Reported measurements

## RbCaF3 (perovskite, impurity luminescence excitation spectrum)
Measured results
band gap: 10.8 eV

## SiC (P63mc, 2H, 4.2 K)
Measured results
band gap: 3.3 eV

## GaP (indirect; same value listed for 0 K and room temperature)
Measured results
band gap: 2.3 eV

## BN (cubic, approximate, 298 K)
Measured results
band gap: 6.4 eV

## ZnS (P63mc, wurtzite, direct)
Measured results
band gap: 3.9 eV

## LiYF4
Measured results
band gap: 10.5 eV

## Cr2O3 (R-3c, eskolaite (corundum), approximate)
Measured results
band gap: 3.0 eV

## LiCl (Fm-3m, NaCl structure, approximate value)
Measured results
band gap: 9.5 eV